Laboratory data

## Tl0.6Pb0.2Bi0.2Sr1.8Ba0.2Ca2Cu3O9 (Tl-1223, oxygen content 9+delta)
Measured results
superconducting temperature: 122 K

## K2.75Ba0.25C60 (fcc)
Measured results
superconducting temperature: 15 K

## Bi2Sr2Ca2Cu3O10 (Bi2223, approximate maximum Tc of the compound)
Measured results
superconducting temperature: 110 K

## HgBa2Ca2Cu3O8.5
Measured results
superconducting temperature: 134 K